| formula | formation enthalpy [kJ/mol], measured |
|---|---|
| FeS (α, NiAs type, 298 K) | -95.4 |
| Cr2O3 (eskolaite, 298 K) | -1134.7 |
| CoTe (P63/mmc, NiAs type, 298 K) | -37.6 |
| KAl3Si3O10(OH)2 (muscovite (ordered), 298 K) | -5990 |
| KMg3AlSi3O10(OH)2 (phlogopite (ordered), 298 K) | -6246 |
| K2WBr6 (298 K) | -1085 |
| ReO3 | -605 |
| Pb3O4 (tetragonal) | -723 |
| PuO2 (Fm-3m, fluorite) | -1055.8 |
| Na3PO4(H2O)12 (trigonal, 298 K) | -5480 |
| AlF3 (298 K) | -1505 |
| FeS2 (Pnnm, marcasite, 298.15 K) | -169.45 |
| Al(OH)3 (amorphous, 298 K) | -1276 |
| Mg(ClO4)2 (298 K) | -568.62 |
| (CaO)3(Al2O3)(CaSO4)3(H2O)31 (ettringite, 298 K) | -17208 |
| MgF2 | -1121 |